Laboratory data

formula, source, unit cell
"Sr10(PO4)6(OH)2 (P63/m, apatite)", measured, "a = 9.745 Å, c = 7.265 Å"
"RhSn (P213, B20)", measured, a = 5.122 Å
"La3Ni2B2N2.9 (polycrystal, tetragonal, 300 K)", measured, "a = 3.719 Å, c = 20.522 Å"
"NbMn2 (P63/mmc, MgZn2 type (C14))", measured, "a = 4.87 Å, c = 7.96 Å"